Values from experiment

| formula | thermal conductivity [W/(m K)], experimental |
|---|---|
| B4C (ceramic, 11B-enriched, 97% dense, 1460 K) | 10 |
| Al2O3 (whisker, 298 K) | 24 |
| Al (700 K) | 242 |
| Fe (800 K) | 43 |
| Ti (α, approximate value, 298 K) | 17 |
| Zn (hcp, 298 K) | 116 |
| Mo (1100 K) | 107 |
| TiC | 34 |